Measured properties

composition, source, reflectance [%]
Fe2Al5 (at 505 nm), measured, 49
"Ag1.18Cu0.82S (at 580 nm, mckinstryite, R2, polished section)", measured, 27